Measurements on AlN (ceramic, 5% CaF2 sintering aid, sintered 5 GPa 1600 C) yield a thermal conductivity of 80.1 W/(m K).
By experiment, one obtains for Al2O3 (ceramic, 99.5% pure, 811 K) a thermal conductivity of 10 W/(m K).
By experiment, one obtains for SiO2 (amorphous, silica glass, 296 K) a thermal conductivity of 1.6 W/(m K).
Measurements on Sb yield a thermal conductivity of 22.525 W/(m K).
Measurements on KCl (Fm-3m, rocksalt, 172 K) yield a thermal conductivity of 12.8 W/(m K).
Measurements on Cu0.7Zn0.3 (brass, Cu 70% Zn 30%, 273.2 K) yield a thermal conductivity of 106 W/(m K).
By experiment, one obtains for Cu (200 K) a thermal conductivity of 409.89 W/(m K).
Measurements on C (graphite, 273 K) yield a thermal conductivity of 151 W/(m K).
Measurements on Au (film, metallisation layer, typical value) yield a thermal conductivity of 300 W/(m K).
Measurements on Bi2Te3 (bulk reference, approximate, in the basal plane, 298 K) yield a thermal conductivity of 1.7 W/(m K).
Measurements on Ta (298 K) yield a thermal conductivity of 58.4 W/(m K).
Measurements on InP (300 K) yield a thermal conductivity of 70 W/(m K).
Measurements on V (400 K) yield a thermal conductivity of 32.1 W/(m K).
Measurements on Cr (1400 K) yield a thermal conductivity of 61 W/(m K).
Measurements on SiO2 (amorphous, fused silica, 100 K) yield a thermal conductivity of 0.69 W/(m K).
Measurements on C (graphite, pyrolytic, in the basal plane, 600 K) yield a thermal conductivity of 891 W/(m K).